Measured properties

Experiment gives Ir (fcc, 293 K) a density of 22.4 g/cm³.
Experiment gives U a density of 19.12 g/cm³.
Experiments find that KCN (cubic, 298 K) has a density of 1.55 g/cm³.
Experiments find that Na (specific gravity, water at 0 C = 1) has a density of 0.972 g/cm³.
Experiment gives Sc2Si2O7 (C2/m, Ce-doped) a density of 3.3 g/cm³.
Experiments find that Cu6Sn5 (NiAs type) has a density of 8.28 g/cm³.
Experiment gives BaHAsO4(H2O) (293 K) a density of 3.93 g/cm³.
Experiment gives TaN (δ, fcc) a density of 15.6 g/cm³.
Experiments find that Ag0.93Cu1.07S (cubic (I), 469 K) has a density of 6.283 g/cm³.
Experiment gives NaMg2Al3Si2O10(OH)2 (preiswerkite, mineral specific gravity) a density of 2.96 g/cm³.
Experiment gives MgSO4(H2O)7 (rhombic, 293 K) a density of 1.677 g/cm³.
Experiments find that RhAs (Pnma, cherepanovite) has a density of 9.72 g/cm³.
Experiments find that VC (cubic) has a density of 5.71 g/cm³.
Experiments find that Au3.69Ba4Ge2Te9 (orthorhombic, calculated from X-ray cell) has a density of 7.025 g/cm³.
Experiment gives Sc2Te3 a density of 5.29 g/cm³.
Experiments find that Ca2Fe(PO4)2(H2O)4 (anapaite, specific gravity of mineral) has a density of 2.83 g/cm³.
Experiments find that Al12(SO4)5(OH)26(H2O)20 (zaherite, from X-ray cell) has a density of 2.006 g/cm³.
Experiments find that Lu (P63/mmc, hcp, 298 K) has a density of 9.849 g/cm³.
Experiments find that Fe3(PO4)2(OH)3(H2O)5 (ferristrunzite, calculated from X-ray cell) has a density of 2.55 g/cm³.
Experiment gives Cu (Fm-3m, fcc, X-ray density, 298 K) a density of 8.9331 g/cm³.
Experiment gives Mn3O4 (I41/amd, hausmannite, X-ray density) a density of 4.834 g/cm³.
Experiments find that Pt0.6857Pd0.3143 has a density of 18.6 g/cm³.
Experiments find that Na3Cd3B(PO4)4 (orthorhombic, X-ray density) has a density of 3.98 g/cm³.
Experiment gives Be3Al2Si6O18 (beryl, specific gravity of natural mineral) a density of 2.75 g/cm³.